- Mg2.15Al4Si5O18 (ceramic, microwave frequency, Mg-excess nonstoichiometric, sintered at 1430 C): static permittivity (measured) 4.8
- Ta2O5 (amorphous, film, approximate value): static permittivity (measured) 25
- BaTiO3 (ceramic, perovskite, constant stress, along poling axis, along c): static permittivity (measured) 1700
- (Ni0.3333Ta0.6667)0.4Ti0.6O2 (ceramic, at microwave frequency): static permittivity (measured) 66
- TiO2 (ceramic, approximate value, 293 K): static permittivity (measured) 80
- LiTaO3 (along a): static permittivity (measured) 53
- KH2PO4 (tetragonal, low frequency, in the basal plane): static permittivity (measured) 42
- Al2O3 (ceramic, 99% alumina, at 25 GHz, 298 K): static permittivity (measured) 8.9
- CoFe2O4 (Fd-3m, polycrystal, spinel, real part at 4.55 GHz, 293 K): static permittivity (measured) 10
- SiO2 (amorphous, fused silica, at 3 GHz, 298 K): static permittivity (measured) 3.8
- SrTiO3 (77 K): static permittivity (measured) 1930
- KH2PO4 (constant strain (clamped), along c): static permittivity (measured) 21
- ZnSe: static permittivity (measured) 8.3
- GaN (hexagonal, point group 6mm, along c): static permittivity (measured) 10
- La2CoTiO6 (complex perovskite, at microwave frequency): static permittivity (measured) 30
- PbTi0.47Zr0.53O3 (ceramic): static permittivity (measured) 730